compound	work function (lab-measured) [eV]
Cu (film, after sintering)	4.65
CuO	5.9
Re (Richardson constant b)	5.1273
Sn	4.27
Cu	4.55
Pt (approximate value)	5.5
Cu	4.39
Ru (film, film on glass, measured in air)	4.85